Bi2Fe4O9 is a semiconductor. Its band gap is 2.1 eV. The accepted value for the band gap of cobalt metatitanate is 2.25 eV.